In the laboratory, AlN (film, linear region above about 150 K, 150 to 298 K) shows a temperature slope of the gap of -0.55 meV/K. According to lab measurements, HgI2 (red, direct, excitonic reflection, 285 to 400 K) has a temperature slope of the gap of -0.39 meV/K.